Experiment gives Pb2Ru2O6.5 (ceramic, pyrochlore, electrical conductivity, solid-state synthesis, 300 K) a resistivity of 469.9 μΩ cm.

Experiments find that Cu0.9903Zn0.0097 (350 K) has a resistivity of 2.36 μΩ cm.

Experiments find that Sn (I41/amd, β (white tin), 473 K) has a resistivity of 20 μΩ cm.

Experiments find that Os (291 K) has a resistivity of 9.45 μΩ cm.

Experiment gives Ni (given as electrical conductivity) a resistivity of 7.14 μΩ cm.

Experiment gives La1.94Sr0.06CuO4 (underdoped, before oxygen treatment, in the basal plane, 300 K) a resistivity of 1360 μΩ cm.

Experiments find that TiO (Fm-3m, α-TiO (NaCl type), high-temperature phase, quenched from 1100 C, 298 K) has a resistivity of 281 μΩ cm.

Experiments find that Zn (polycrystal, random orientation) has a resistivity of 6 μΩ cm.